Values from experiment

SmPdSn (TiNiSi type) by measurement -> unit cell a = 7.323 Å, b = 4.639 Å, c = 7.929 Å
K2Ag2SnS4 (orthorhombic) by measurement -> unit cell a = 11.53 Å, b = 26.953 Å, c = 5.848 Å
Mg2Sn (Fm-3m, antifluorite) by measurement -> unit cell a = 6.762 Å
YbNi5 (P6/mmm, D2d) by measurement -> unit cell a = 4.842 Å, c = 3.959 Å
CaCO3 (powder, aragonite, precipitated at 80 C with PAA) by measurement -> unit cell a = 4.959 Å, b = 7.971 Å, c = 5.745 Å
TiAl (P4/mmm, γ, L1_0, at 50 at.% Al) by measurement -> unit cell c = 4.075 Å
LuH2 (fcc) by measurement -> unit cell a = 5.033 Å
TiS (NiAs type) by measurement -> unit cell a = 3.299 Å, c = 6.38 Å
Os0.9Pt0.1 (hP2) by measurement -> unit cell a = 2.736 Å, c = 4.325 Å
LiMn2O4 (orthorhombic Fddd, low-temperature phase, below about 283 K) by measurement -> unit cell a = 24.75 Å, b = 24.801 Å, c = 8.19 Å
Tl2KMoF6 (Fm-3m, powder, elpasolite) by measurement -> unit cell a = 8.98 Å
ZnSe (P63mc, wurtzite) by measurement -> unit cell a = 4.003 Å, c = 6.54 Å
BaTiO3 (tetragonal perovskite, 298 K) by measurement -> unit cell a = 3.994 Å, c = 4.038 Å
CuMgSb (cubic fluorite-like) by measurement -> unit cell a = 6.152 Å
LiFe0.5Ti0.5O2 (LiFeO2 type (NaCl superstructure or random)) by measurement -> unit cell a = 4.137 Å
Ba(Pb0.8Tl0.2)3 (P63/mmc, powder) by measurement -> unit cell a = 7.342 Å, c = 39.45 Å
SrPd2Sb2 (P4/nmm, polycrystal, CaBe2Ge2 type, 1.4 K superconducting phase (LSP), 298 K) by measurement -> unit cell a = 4.653 Å, c = 10.629 Å
CaSnSiO5 (malayaite, natural) by measurement -> unit cell a = 7.149 Å, b = 8.906 Å, c = 6.667 Å
Pb3TeO5 (powder, cubic) by measurement -> unit cell a = 11.83 Å
Sn (I41/amd, powder, β, graphically extrapolated from 306 K and above, 293 K) by measurement -> unit cell a = 5.831 Å, c = 3.181 Å
MnFe2O4 (Fd-3m, partially inverse spinel) by measurement -> unit cell a = 8.507 Å
TaS2 (R3m, 6R) by measurement -> unit cell a = 3.335 Å, c = 35.85 Å
HgBr2 (orthorhombic) by measurement -> unit cell a = 4.629 Å, b = 6.814 Å, c = 12.475 Å
Ni(OH)2(H2O)0.75 (α) by measurement -> unit cell a = 3.081 Å, c = 23.45 Å